Experiment gives Ni (fcc) a Curie temperature of 355 °C.
Experiments find that Fe (purified, 0.05% impurities) has a Curie temperature of 770 °C.
Experiments find that Fe0.37Co0.52Cr0.11 (cubic) has a Curie temperature of 127 °C.
Experiment gives CrO2 (P42/mnm, rutile) a Curie temperature of 120 °C.
Experiments find that Fe0.544Pt0.456 (P4/mmm, film, L1_0) has a Curie temperature of 455 °C.
Experiments find that PbFe12O19 (M-type hexagonal ferrite) has a Curie temperature of 452 °C.
Experiment gives SrFe12O19 (ceramic, magnetoplumbite) a Curie temperature of 460 °C.
Experiment gives MnBi (approximate value) a Curie temperature of 370 °C.
Experiment gives YCo5 a Curie temperature of 630 °C.
Experiment gives Fe2O3 (R-3c, α, hematite, corundum type, weak ferromagnetism disappears) a Curie temperature of 675 °C.
Experiment gives Sm2Fe17N3 (slightly nitrogen-deficient, N3-delta) a Curie temperature of 476 °C.
Experiments find that CaFe4O7 (ceramic, 0.2 mol% Y2O3 added) has a Curie temperature of 110 °C.